Laboratory data

composition	unit cell (lab-measured)
Na2CeO3 (β, Li2SnO3 type, pseudo-hexagonal cell of monoclinic structure)	a = 3.448 Å, c = 16.49 Å
Ir3V (Pm-3m, L1_2)	a = 3.812 Å
SrBe0.75Ge1.25 (AlB2 type)	a = 4.08 Å, c = 4.66 Å
Ca10(PO4)6Cl2 (apatite, monoclinic, unique axis c)	a = 9.628 Å, b = 19.256 Å, c = 6.764 Å
In0.53Ga0.47As (300 K)	a = 5.869 Å
W20O59	a = 11.9 Å, b = 3.85 Å, c = 49.4 Å
AgSbS2 (miargyrite)	a = 13.2 Å, b = 4.4 Å, c = 12.86 Å
Ca3Si3.5Be2.5O11(OH)3 (P-421m, hydroxylgugiaite)	a = 7.415 Å, c = 4.965 Å
FeRh (Pm-3m, CsCl, antiferromagnetic phase)	a = 2.987 Å
NH4Mg(PO3)3 (P-6c2, powder, benitoite type)	a = 6.698 Å, c = 9.831 Å
Si (Fd-3m, diamond)	a = 5.42 Å
LaFe0.5V0.5O3 (GdFeO3 type, Pbnm setting)	b = 5.558 Å
Mg2Sn0.3Ti0.7O4 (Fd-3m, spinel)	a = 8.506 Å
GaN (hexagonal)	a = 3.189 Å, c = 5.185 Å
Sn4.11Bi22.60Se38 (monoclinic)	a = 28.141 Å, b = 4.182 Å, c = 21.181 Å
Au (Fm-3m, fcc)	a = 4.09 Å
BAsO4 (quartz type)	a = 4.562 Å, c = 10.33 Å
ZnTe	a = 6.089 Å
ZnSb2O6 (P42/mnm, tetragonal)	a = 4.66 Å, c = 9.24 Å
Na14CaMgTi4(Si2O7)2(PO4)4O4F2 (quadruphite)	a = 5.421 Å, b = 7.085 Å, c = 20.364 Å
CsCl (Fm-3m, B1, high-temperature form, above 470 C)	a = 7.094 Å
La1.85Sr0.15Cu0.8Ni0.2O4 (I4/mmm, tetragonal K2NiF4 type, 298 K)	a = 3.787 Å, c = 13.114 Å
Mn3P (I-4, Fe3P type)	c = 4.57 Å
TlClO4 (NaCl type (radical centres), high-temperature form, above 266 C)	a = 7.7 Å